Laboratory data

- Ti (polycrystal, commercial purity (JIS grade 2, TP340)): heat capacity (lab-measured) 25 J/(mol K)
- KO2 (298 K): heat capacity (lab-measured) 78 J/(mol K)
- Cd (298.15 K): heat capacity (lab-measured) 26 J/(mol K)
- CoF3 (298.15 K): heat capacity (lab-measured) 92 J/(mol K)
- KOH (298 K): heat capacity (lab-measured) 69 J/(mol K)
- Mg (293 K): heat capacity (lab-measured) 24 J/(mol K)
- Be (298 K): heat capacity (lab-measured) 16 J/(mol K)
- Cu (labelled constant volume): heat capacity (lab-measured) 25 J/(mol K)
- Sn: heat capacity (lab-measured) 27 J/(mol K)
- K (273 K): heat capacity (lab-measured) 29 J/(mol K)
- Pb (average value): heat capacity (lab-measured) 27 J/(mol K)
- PtS (298.15 K): heat capacity (lab-measured) 43 J/(mol K)
- Se (amorphous, 291 to 311 K): heat capacity (lab-measured) 31 J/(mol K)
- AlCl3 (C2/m, monoclinic, D0_15 type, 298 K): heat capacity (lab-measured) 89 J/(mol K)
- Na2B4O7 (298 K): heat capacity (lab-measured) 187 J/(mol K)
- Se (273 to 373 K): heat capacity (lab-measured) 26 J/(mol K)
- LiInS2 (300 K): heat capacity (lab-measured) 93 J/(mol K)
- Au (298.15 K): heat capacity (lab-measured) 26 J/(mol K)
- Ge (Fd-3m, diamond cubic): heat capacity (lab-measured) 23 J/(mol K)
- Mg (hexagonal): heat capacity (lab-measured) 25 J/(mol K)
- TiO2 (298 K): heat capacity (lab-measured) 56 J/(mol K)
- Ti3O5 (α, 99.1% pure sample, 298.16 K): heat capacity (lab-measured) 155 J/(mol K)
- Lu2O3 (298.15 K): heat capacity (lab-measured) 102 J/(mol K)
- Cd (298 K): heat capacity (lab-measured) 26 J/(mol K)